Laboratory data

Fe0.88N0.12 (α' martensite, site 0 (no N near neighbours), virgin martensite, for Fe) was studied experimentally, and its hyperfine field equals 37 T.

As measured, Tm3Fe5O12 (garnet, octahedral a site, crystalline, for Fe) is found to have a hyperfine field of 55 T.

BiFeO3 (R3c, powder, R3c perovskite, B site, submicrometre powder, magnetically ordered sextet, for Fe, 298 K) was studied experimentally, and its hyperfine field equals 49 T.

Fe (α, dilute Sn impurity in Fe host, field negative, for Sn) was studied experimentally, and its hyperfine field equals 8 T.

As measured, Y3Co11B4 (3g site, for Co, 4.2 K) is found to have a hyperfine field of 2.7 T.

Fe2O3 (R-3c, polycrystal, hematite, at dilute 181Ta impurity on Fe site, for Ta, 150 K) was studied experimentally, and its hyperfine field equals 9.1 T.

As measured, MnFeF5(H2O)2 (powder, inverse weberite, Fe3+ site, for Fe, 4.2 K) is found to have a hyperfine field of 53 T.

BaFe12O19 (polycrystal, M-type hexaferrite, 4f1 site, for Fe, 298 K) was studied experimentally, and its hyperfine field equals 49 T.

Fe3O4 (Fd-3m, magnetite, octahedral B site, bulk, for Fe) was studied experimentally, and its hyperfine field equals 46 T.

MgFe2O4 (spinel, octahedral site, formed in olivine heated 17 h at 1200 °C, for Fe, 298 K) was studied experimentally, and its hyperfine field equals 50 T.

As measured, NpP (site II, for Np, 4.2 K) is found to have a hyperfine field of 420 T.

As measured, Fe2MnAl (Fm-3m, L21, Fe X-sublattice, low-field sextet; sample also contains fct phase, for Fe, 80 K) is found to have a hyperfine field of 24 T.

As measured, Co (dilute Fe impurity in Co host, for Fe) is found to have a hyperfine field of 33 T.

NaFe4Sb12 (filled skutterudite, for Fe) was studied experimentally, and its hyperfine field equals 1.6 T.

Tb2Co7B3 (Co 6i2 site, first of two signals, for Co, 4.2 K) was studied experimentally, and its hyperfine field equals 1.1 T.

As measured, Co (P63/mmc, hcp, dilute implanted Hg impurity in Co, first of two Hg fractions, for Hg) is found to have a hyperfine field of 42 T.

Lu2Fe14B (16k2 site, for Fe, 298 K) was studied experimentally, and its hyperfine field equals 27 T.

Fe (α, substitutional site, after recoil implantation of 57mFe, for Fe, 30 K) was studied experimentally, and its hyperfine field equals 34 T.

As measured, Fe(OH)3 (Pmmn, bernalite, natural sample, for Fe, 350 K) is found to have a hyperfine field of 34 T.

Fe3O4 (magnetite, Fe site with isomer shift 0.69 mm/s, for Fe, 77 K) was studied experimentally, and its hyperfine field equals 52 T.

Pr2Fe14B (16k2 site, for Fe, 298 K) was studied experimentally, and its hyperfine field equals 30 T.

As measured, YCo12B6 (18g site, 0.5 wt% 57Fe, low temperature, for Fe) is found to have a hyperfine field of 7 T.

Ta0.8Fe0.2S3 (monoclinic, chain II site, field-induced, in 2.5 T applied field, for Fe, 4.2 K) was studied experimentally, and its hyperfine field equals 0.38 T.

As measured, FeOOH (goethite, for Fe, 4.2 K) is found to have a hyperfine field of 51 T.

Fe3O4 (Fd-3m, powder, magnetite, spinel, octahedral B site, Fe2+ and Fe3+; steam generator corrosion product, sample L789, for Fe) was studied experimentally, and its hyperfine field equals 46 T.

Y2Fe17 (R-3m, Th2Zn17 type, 18f site, for Fe, 77 K) was studied experimentally, and its hyperfine field equals 27 T.

Zn0.15Fe2.85O4 (powder, spinel, octahedral B site, average of field distribution, fine co-precipitated powder, for Fe, 298 K) was studied experimentally, and its hyperfine field equals 40 T.

Gd3Fe28Cr1 (average over Fe sites, for Fe, 4.2 K) was studied experimentally, and its hyperfine field equals 32 T.

MgFe2O4 (spinel, tetrahedral A site, for Fe) was studied experimentally, and its hyperfine field equals 50 T.

As measured, DyCo3FeB (6i1 site, for Fe, 85 K) is found to have a hyperfine field of 15 T.

As measured, (NH4)2FeF5 (Pbcn, α, for Fe, 4.2 K) is found to have a hyperfine field of 36 T.

Fe (Fm-3m, film, γ (fcc), approximate, below Néel temperature, 1.8 nm epitaxial film on Cu(001), for Fe) was studied experimentally, and its hyperfine field equals 2.4 T.